Measured properties

TiO2 (1523 K) | experimental | thermal conductivity 3.3 W/(m K)